As measured, CuGaS2 (at 633 nm, r41, unclamped) is found to have a Pockels coefficient of 1.76 pm/V. As measured, K3Li2Nb5O15 (at 632.8 nm, tungsten bronze, r33; Nb-rich crystal, 53.5 mol% Nb2O5) is found to have a Pockels coefficient of 66 pm/V. As measured, ZnS (at 633 nm, hexagonal (6mm), r33, clamped) is found to have a Pockels coefficient of 1.8 pm/V. As measured, GaAs (at 1520 nm, r41) is found to have a Pockels coefficient of -1.5 pm/V.